Experimental results

formula, source, linear thermal expansion coefficient [10⁻⁶/K]
Si3N4, lab-measured, 1.5
UO2 (cubic), lab-measured, 11
"Al0.2Zr0.9Mg0.9W3O12 (ceramic, orthorhombic, after complete release of crystal water, 440 to 1120 K)", lab-measured, -0.051
"Fe3C (along a, 86 to 303 K)", lab-measured, 1.2
"ZrScW2PO12 (Pbcn, powder, orthorhombic, average over axes)", lab-measured, -1.8
"U (α, along a, 298 to 598 K)", lab-measured, 26
"BeO (polycrystal, 298 to 773 K)", lab-measured, 7.6
HfB2, lab-measured, 5.7
"La0.8Sr0.2FeO3 (ceramic, perovskite, in air, oxygen-deficient (3-delta), 573 to 1173 K)", lab-measured, 13
"Cr2O3 (R-3c, corundum, above the Neel temperature, along a)", lab-measured, 7.1
Zn, lab-measured, 29
SiC (100 K), lab-measured, 0.3
"I (orthorhombic, along a, 298 K)", lab-measured, 133
"Ba0.25Sr0.75GdCoCuO6 (double perovskite, oxygen-deficient (O6-delta), wide-range average, may include chemical expansion, 298 to 1173 K)", lab-measured, 16
AlN (573 to 1273 K), lab-measured, 5
LaCoO3 (perovskite), lab-measured, 22